Reported measurements

According to lab measurements, CsBr has an elastic constant C44 of 7.49 GPa. In the laboratory, MgO (Fm-3m, rocksalt, extrapolated to athermal (static) limit) shows an elastic constant C44 of 160 GPa. According to lab measurements, RbBr (Fm-3m, NaCl structure, adiabatic, 4.2 K) has an elastic constant C44 of 4.085 GPa. In the laboratory, NiAl shows an elastic constant C44 of 116.8 GPa.